Values from experiment

composition & method & density [g/cm³] \\
\hline
As (specific gravity relative to water) & experiment & 5.67 \\
K2(UO2)2(VO4)2(H2O)3 (carnotite) & experiment & 4.46 \\